Experimental results

compound, source, bond length [Å]
BaTe (for Ba-Te), measured, 3.5
"Mn0.33NbS2 (P6322, shorter of two Nb-S distances, for Nb-S)", measured, 2.5
"Tl2MnF5(H2O) (equatorial F, shortest bond, for Mn-F)", measured, 1.8
"TeAuCl7 (P-1, shortest of four Au-Cl bonds, for Au-Cl)", measured, 2.3
InSe (for In-Se), measured, 2.6
"MnF3 (short bonds of Jahn-Teller distorted octahedron, for Mn-F)", measured, 1.8
"Ni3Ga (nearest-neighbour distance, Fe-doped)", measured, 2.5
"SbI3(S8)3 (molecular compound of SbI3 and S8, for Sb-I)", measured, 2.7
"Ni2B (I4/mcm, CuAl2 type, for Ni-Ni)", measured, 2.4
"SbCl3 (three short bonds, for Sb-Cl)", measured, 2.4
"IrO2 (rutile type, the four equal bonds of the octahedron, for Ir-O)", measured, 2
"V2GeC (P63/mmc, H-phase, for V-V)", measured, 2.7
"Pb3UO6 (Pnma, powder, shortest U-O distance, for U-O)", measured, 2
"NaAlSi3O8 (P-1, low albite, mean, tetrahedral Si, for Si-O, 300 K)", measured, 1.6
"GaRb3P2 (Pbca, ring bond, for Ga-P)", measured, 2.4
"Cr2O3 (R-3c, eskolaite, corundum type, shorter of two distances, for Cr-O)", measured, 2
"Ca3Er3Ge2BO13 (F-43m, one of two Ge sites, for Ge-O)", measured, 1.7
"Sn (white tin, for Sn-Sn)", measured, 3
"Rb2H2P2O7(H2O)0.5 (acidic O-H, second of two hydrogen bonds, for O-H)", measured, 1.1
"In2MgTe4 (I-42m, β-Cu2HgI4 type, mixed In/Mg 2(a) site, for In-Te)", measured, 2.8
"Zr70Ni10Pt20 (amorphous, for Zr-Pt)", measured, 2.9
"Ni(OH)2 (mean metal-oxygen distance in coordination shell, for Ni-O)", measured, 2
"MoO3 (α, orthorhombic, shortest of five distinct Mo-O bonds in distorted octahedron, for Mo-O)", measured, 1.7
Sc (for Sc-Sc), measured, 3.3